- Te (hexagonal, 293 K): linear thermal expansion coefficient (measured) 16.7 10⁻⁶/K
- Mo (polycrystal, as-rolled): linear thermal expansion coefficient (measured) 4.81 10⁻⁶/K
- Cu (electrodeposit): linear thermal expansion coefficient (measured) 16.6 10⁻⁶/K
- Au (moderate temperatures, up to 400 F): linear thermal expansion coefficient (measured) 14 10⁻⁶/K
- Cu (average value): linear thermal expansion coefficient (measured) 17 10⁻⁶/K
- Al3.92Cr0.50Si1.58O9.79 (mullite, about 10 wt% Cr2O3, along a, 1273 to 1873 K): linear thermal expansion coefficient (measured) 5.8 10⁻⁶/K
- Cu (unreinforced metal): linear thermal expansion coefficient (measured) 17.6 10⁻⁶/K
- B (fibre): linear thermal expansion coefficient (measured) 4.3 10⁻⁶/K
- V (298 K): linear thermal expansion coefficient (measured) 8.35 10⁻⁶/K
- As8Se92 (amorphous): linear thermal expansion coefficient (measured) 34 10⁻⁶/K
- Cd (along c, 400 K): linear thermal expansion coefficient (measured) 50.5 10⁻⁶/K
- Au (Fm-3m, fcc (A1), 273 to 373 K): linear thermal expansion coefficient (measured) 14.2 10⁻⁶/K